compound, source, diffusion prefactor D0 [cm²/s]
"Zr (Im-3m, polycrystal, β, for Nb, 1167 to 1433 K)", measured, 0.00012
"Bi2Se3 (for Sn, 633 to 813 K)", measured, 4e-09
"Cd (chemical diffusion, 0-4.0 at% Hg, for Hg, 429 to 475 K)", measured, 2.6
"Na2Si2O5 (amorphous, glass, self-diffusion, for Na, 373 to 673 K)", measured, 0.0025
"Si (intrinsic, for Si, 1373 to 1685 K)", measured, 1460
"RbI (for Xe, 420 to 770 K)", measured, 0.082
"Ti (polycrystal, β, for Co, 1173 to 1873 K)", measured, 0.012
"Fe (polycrystal, α, for Sb, 1073 to 1173 K)", measured, 1110